{"formula": "PbMoO4 (Hill average from single-crystal elastic constants, 298 K)", "source": "lab-measured", "Grüneisen parameter": 1.4}
{"formula": "KI (Fm-3m, NaCl structure, thermodynamic, 298 K)", "source": "lab-measured", "Grüneisen parameter": 1.4}
{"formula": "CsCl (CsCl type, 80 K)", "source": "lab-measured", "Grüneisen parameter": 2.1}
{"formula": "NaCl (from measured expansion and compressibility, Cv taken as 3R)", "source": "lab-measured", "Grüneisen parameter": 1.6}